[measured] NpO2 (298 K): formation enthalpy = -257 kcal/mol
[measured] CaCO3 (R-3c, calcite, 291 K): formation enthalpy = -289 kcal/mol
[measured] Ba(OH)2 (291 K): formation enthalpy = -226 kcal/mol
[measured] NaAlSi2O6(H2O) (analcime, 298 K): formation enthalpy = -790 kcal/mol